Values from experiment

Measurements on GeFe2O4 (Fd-3m, normal spinel, Fe2+ on B sites, for Fe) yield a quadrupole splitting of 2.8 mm/s.
Measurements on RbFeF4 (powder, for Fe, 4.2 K) yield a quadrupole splitting of 1.6 mm/s.